Values from experiment

[lab-measured] KRb2C60: superconducting temperature = 28 K
[lab-measured] ErRh4B4 (reentrant, normal again below 0.9 K): superconducting temperature = 8.7 K
[lab-measured] LaFe4P12 (body-centered cubic): superconducting temperature = 4 K
[lab-measured] Nb3Ir (film, A15, as-evaporated stoichiometric film, 200 nm, unirradiated): superconducting temperature = 1.8 K
[lab-measured] La (α (double hcp)): superconducting temperature = 4.8 K
[lab-measured] (Nb0.2Mo0.3W0.3Re0.1Ru0.1)5Si3 (I4/mcm, W5Si3 type, arc melted): superconducting temperature = 3.2 K
[lab-measured] CHf0.3Mo0.7: superconducting temperature = 5.5 K
[lab-measured] YB6: superconducting temperature = 7.1 K